Values from experiment

[measured] LiIO3 (hexagonal, Hill average from single-crystal elastic constants, 293 K): longitudinal speed of sound = 3.7 km/s
[measured] Al2O3 (R-3c, along [11-20], 300 K): longitudinal speed of sound = 11 km/s
[measured] CsAl(SO4)2(H2O)12 (cubic, Hill average of single-crystal constants, 298 K): longitudinal speed of sound = 4 km/s
[measured] KI (along [110], 295.15 K): longitudinal speed of sound = 2.5 km/s
[measured] Cu0.71Zn0.29 (70-30 brass): longitudinal speed of sound = 4.4 km/s
[measured] ZnSe (low temperature, along [100]): longitudinal speed of sound = 4.2 km/s
[measured] KMg3AlSi3O10(OH)2 (phlogopite, sample of density 2.82 g/cm3, along [101]): longitudinal speed of sound = 5.8 km/s
[measured] SiO2 (α-quartz, along a): longitudinal speed of sound = 5.8 km/s
[measured] MgO(Al2O3)3.5 (spinel, along [110], 293 K): longitudinal speed of sound = 10 km/s
[measured] BaTiO3 (ceramic, thickness direction of transducer element): longitudinal speed of sound = 5 km/s
[measured] In (polycrystal, 293 K): longitudinal speed of sound = 2.6 km/s
[measured] PbF2 (Fm-3m, polycrystal, fluorite): longitudinal speed of sound = 3.4 km/s
[measured] YAlO3 (polycrystal, perovskite structure): longitudinal speed of sound = 8.1 km/s
[measured] SiO2: longitudinal speed of sound = 6.1 km/s
[measured] Mg1.8Fe0.2SiO4 (Pnma, polycrystal, olivine structure, bulk density 3.270 g/cm3): longitudinal speed of sound = 8.2 km/s
[measured] KMg3AlSi3O10(OH)2 (phlogopite, sample of density 2.80 g/cm3, along [001]): longitudinal speed of sound = 4.3 km/s
[measured] Na2Al2Si3O10(H2O)2 (natrolite): longitudinal speed of sound = 6.1 km/s
[measured] H2O (P63/mmc, ice Ih, 273.15 K): longitudinal speed of sound = 3.9 km/s
[measured] Ca0.09Na0.91Al1.09Si2.91O8 (plagioclase feldspar, natural mineral, isotropic average): longitudinal speed of sound = 6.1 km/s
[measured] MgSiO3 (pyroxene (enstatite)): longitudinal speed of sound = 8.1 km/s
[measured] La: longitudinal speed of sound = 2.8 km/s
[measured] CaMgSi2O6 (diopside, quasi-longitudinal, along [011]): longitudinal speed of sound = 7.8 km/s
[measured] BeO (ceramic, not fully dense, 2.84 g/cm3): longitudinal speed of sound = 12 km/s
[measured] TeO2 (along [001], 298 K): longitudinal speed of sound = 4.3 km/s
[measured] MgAl2O4 (spinel, along [110], 298 K): longitudinal speed of sound = 10 km/s
[measured] Pd (quasi-isotropic, 298 K): longitudinal speed of sound = 4.6 km/s
[measured] SiO2 (quartz, natural): longitudinal speed of sound = 5.7 km/s
[measured] Ni (along [110], 293 K): longitudinal speed of sound = 6 km/s
[measured] Na0.44Ca0.56Al1.56Si2.44O8 (plagioclase, along [001]): longitudinal speed of sound = 7.3 km/s
[measured] GaN (wurtzite): longitudinal speed of sound = 8 km/s
[measured] Na (quasi-isotropic, 298 K): longitudinal speed of sound = 3 km/s
[measured] SiO2 (quartz, Z-cut, along c): longitudinal speed of sound = 6.3 km/s